{"formula": "Pb182Ag45Cu20As117S390 (lengenbachite, Q component subcell of misfit layer structure)", "source": "lab-measured", "unit cell": "b = 5.84 Å, c = 5.85 Å"}
{"formula": "KLaS2 (R-3m, NaFeO2 type)", "source": "lab-measured", "unit cell": "c = 21.89 Å"}
{"formula": "Na0.997Li0.003V2O5", "source": "lab-measured", "unit cell": "a = 11.31 Å, b = 3.61 Å, c = 4.8 Å"}
{"formula": "Ca10(PO4)6CO3 (apatite, pseudohexagonal cell, gamma 120.36 deg)", "source": "lab-measured", "unit cell": "a = 9.56 Å, c = 6.87 Å"}